Reported measurements

- BaFe12O19 (P63/mmc, M-type hexagonal ferrite, magnetoplumbite type, approximate value): saturation magnetisation (lab-measured) 0.4 T
- Li0.5Fe2.5O4: saturation magnetisation (lab-measured) 0.37 T
- Er (P63/mmc, hcp, along c, 4.2 K): saturation magnetisation (lab-measured) 3.33 T
- Li0.43Zn0.27Ti0.13Bi0.03Fe2.14O4 (ceramic, spinel, approximate, V2O5-doped, sintered at 900 C): saturation magnetisation (lab-measured) 0.41 T
- Co (293 K): saturation magnetisation (lab-measured) 1.7 T
- Ba3Co1.92Fe24.08O41 (293 K): saturation magnetisation (lab-measured) 0.352 T
- Sm1.8Er0.2Co15Mn2 (from emu/g using estimated density, 15 kOe maximum field, 300 K): saturation magnetisation (lab-measured) 1.11 T
- Fe2O3 (γ, disordered spinel, 298 K): saturation magnetisation (lab-measured) 0.47 T